Table 5. Band-gap energy of some solids
Material	E_g (eV)
Ta3Rh	0
Ba5Ta4O15	3.9